Reported measurements

formula	optical gap (experimental) [eV]
In2O3 (film, 3.3e+21 carriers per cm³, Sn-doped (10 wt% SnO2), degenerate, direct Tauc gap with Burstein-Moss shift, Tauc plot, 298 K)	3.65
ZnO (film, direct, 3% Al-doped, grown in O2, vacuum annealed, Tauc plot)	3.29